Experimental results

In the laboratory, Rb3BAs2 (monoclinic) shows a monoclinic angle β of 111 °.